Reported measurements

formula & method & bond length [Å] \\
\hline
Bi (trigonal, for Bi-Bi, 298 K) & experiment & 3.1 \\
AlB2 (AlB2 type, for Al-B) & experiment & 2.37 \\
Co3(AsO4)2 (P21/c, shortest Co-O at Co(3) site, for Co-O) & experiment & 2.021 \\
Cd (for Cd-Cd) & experiment & 2.96 \\
Al2SiO5 (andalusite, octahedral Al site, two longest bonds, for Al-O) & experiment & 2.09 \\
CeCrSb3 (Pbcm, CeCrSb3 type, shorter edge of nearly square Sb net, for Sb-Sb) & experiment & 3.039 \\
InSb (deduced from lattice constant, for In-Sb) & experiment & 2.805 \\
Co81.5B18.5 (amorphous, for Co-Co) & experiment & 2.5 \\
Gd2BrC (P63/mmc, for Gd-Br) & experiment & 3.185 \\
AlN (P63mc, wurtzite, three equivalent basal bonds, for Al-N) & experiment & 1.885 \\
Zr (Im-3m, β (bcc), for Zr-Zr) & experiment & 3.1 \\
B2O3 (P31, trigonal B2O3 I, shortest of six B-O distances, for B-O) & experiment & 1.336 \\
Mn7(OH)8(AsO4)2 (allactite, Mn(3) site, to non-hydroxyl O, shortest, for Mn-O) & experiment & 2.229 \\
SiO2 (quartz, average apparent distance, for Si-O, 298 K) & experiment & 1.607 \\
Mn2B (I4/mcm, CuAl2 type, for B-B) & experiment & 2.104 \\
FeAs2 (Pnnm, marcasite type, for As-As) & experiment & 2.47 \\
P4N4F8 (monoclinic, for P-N) & experiment & 1.51 \\
CoO (Fm-3m, NaCl type, nearest cation-cation distance, for Co-Co) & experiment & 3.01 \\
LiAlSiO4 (β-eucryptite, mean, tetrahedral Al1 site, for Al-O) & experiment & 1.752 \\
CsAu (Pm-3m, CsCl type, for Cs-Au) & experiment & 3.69 \\
BaFe12O19 (M-type hexaferrite, Fe 2a site to O4, for Fe-O) & experiment & 2 \\
PbO (tetragonal layered, red, for Pb-O) & experiment & 2.3 \\
C (tetrahedrally coordinated structure, for C-C) & experiment & 1.54 \\
Pa (Fm-3m, ccp, metastable phase, for Pa-Pa, 298 K) & experiment & 3.549 \\